composition & method & unit cell \\
\hline
BaLa2Se4 (I-43d, Th3P4 type) & experiment & a = 9.26 Å \\
Ni12P5 (tI34) & experiment & a = 8.65 Å, c = 5.07 Å \\